Values from experiment

Mn3GaC (polycrystal, cubic antiperovskite, antiferromagnetic state, for Mn-Mn, 80 K) was studied experimentally, and its bond length equals 2.779 Å. As measured, RuBr3 (metal-metal distance within pair, paired phase, for Ru-Ru) is found to have a bond length of 2.73 Å. As measured, Ca (Fm-3m, fcc, for Ca-Ca, 293 K) is found to have a bond length of 3.94 Å. H2O (ice, hexagonal, covalent bond within the molecule, for O-H) was studied experimentally, and its bond length equals 1.01 Å. As measured, VN (Fm-3m, NaCl type, for V-N) is found to have a bond length of 2.06 Å. TlSbO3 (for Tl-O) was studied experimentally, and its bond length equals 2.54 Å. SeOF2NbF5 (Pnma, orthorhombic, for Nb-O) was studied experimentally, and its bond length equals 2.13 Å. Gd (close-packed hexagonal, for Gd-Gd, 298 K) was studied experimentally, and its bond length equals 3.56 Å. Ni2SiO4 (Pnma, olivine type, T-O(1) bond, shortest in tetrahedron, for Si-O) was studied experimentally, and its bond length equals 1.62 Å. As measured, K3Mn(CN)6 (P21/c, MDO2 monoclinic, C(1)-N(1), for C-N) is found to have a bond length of 1.136 Å. As measured, K2CuCl4(H2O)2 (mitscherlichite, to H2O, square-planar bond, for Cu-O) is found to have a bond length of 1.97 Å. As measured, AgMo6S8 (R-3, rhombohedral, shortest distance from M atom in site 1, for Ag-S) is found to have a bond length of 2.407 Å.